Laboratory data

- ZnSO4 (O 1s, C 1s reference 285 eV, for O): core-level binding energy (lab-measured) 532.7 eV
- La0.70Ca0.32CrO3 (ceramic, Cr 2p main peak, approximate, broad mixed-valence peak, as-fractured surface, for Cr): core-level binding energy (lab-measured) 577 eV
- Ba (4s, for Ba): core-level binding energy (lab-measured) 252.6 eV
- Sc (3s, for Sc): core-level binding energy (lab-measured) 51 eV